As measured, Te (amorphous, approximate) is found to have an optical gap of 0.7 eV. As measured, TiO2 (amorphous, film, one layer, 70 nm, annealed at 300 C, 40% porosity, Tauc plot) is found to have an optical gap of 3.9 eV. As measured, NaTaO3 (powder, 6.35 mol% Cr-doped, hydrothermal) is found to have an optical gap of 3.3 eV. In3Se4 (approximate, self-doped n-type) was studied experimentally, and its optical gap equals 0.6 eV. As measured, WO3 (nanocrystalline fibres, about 8 nm crystallites) is found to have an optical gap of 3.3 eV.